- Cr2(NH3)9(H2O)(OH)Cl5(H2O)3: monoclinic angle β (measured) 129.8 °
- Pd4.8P (powder): monoclinic angle β (measured) 95.64 °
- Co2As2O7 (powder, β, thortveitite type, β-form, not the room-temperature α-form): monoclinic angle β (measured) 103.56 °
- HoP5O14 (type I, high-pressure form): monoclinic angle β (measured) 90.54 °
- CaSO4(H2O)0.5 (powder, bassanite, deuterated, 298 K): monoclinic angle β (measured) 90.27 °
- Ba6Sn7S20 (monoclinic): monoclinic angle β (measured) 90.101 °
- K2W2O7: monoclinic angle β (measured) 90.4 °
- Pb2(UO2)TeO6 (markcooperite): monoclinic angle β (measured) 90.833 °
- Pb5TeO8 (monoclinic): monoclinic angle β (measured) 91.04 °
- K4Mg4(SO4)4Cl4(H2O)11 (kainite): monoclinic angle β (measured) 94.92 °
- NaH2PO4: monoclinic angle β (measured) 92.88 °
- KAl0.903B0.097Si3O8 (sanidine, bulk synthesis composition): monoclinic angle β (measured) 116.01 °
- S (β (monoclinic), phase stable above 95.5 C): monoclinic angle β (measured) 96.7 °
- W12.64Mo1.36O41: monoclinic angle β (measured) 106.74 °
- Pb6Bi2S9 (aschamalmite): monoclinic angle β (measured) 90.94 °
- RbGaSi3O8 (high sanidine, 298 K): monoclinic angle β (measured) 116.43 °
- Zn(NO3)2(Hg(CN)2)2(H2O)7: monoclinic angle β (measured) 94.84 °
- NaNdP4O12 (monoclinic): monoclinic angle β (measured) 90.51 °
- K2Ca(SO4)2(H2O) (syngenite): monoclinic angle β (measured) 105 °
- (NO)Ho2(NO3)7(H2O)4: monoclinic angle β (measured) 92.877 °
- LiAl5Si3O10(OH)8 (cookeite, approximate): monoclinic angle β (measured) 98 °
- Mn3.48Zn2.99Mg0.53(CO3)2(OH)10 (loseyite, A2/a setting): monoclinic angle β (measured) 95.48 °
- (Xe2F3)(AsF6): monoclinic angle β (measured) 90.13 °
- CdBiSe2I (monoclinic): monoclinic angle β (measured) 90.88 °